Reported measurements

Measurements on LiNbO3 (approximate value, along c, 298 K) yield a spontaneous polarisation of 70 μC/cm².